| formula | unit cell, experimental |
|---|---|
| HfO2 (monoclinic) | a = 5.1 Å, b = 5.2 Å, c = 5.3 Å |
| ZrN (Fm-3m, NaCl type) | a = 4.58 Å |
| Al7CoCu2 (P4/mnc, tetragonal) | a = 6.305 Å, c = 14.756 Å |
| Zr0.97Nd0.03SiO3.985 (I41/amd, ceramic, zircon) | a = 6.602 Å, c = 5.979 Å |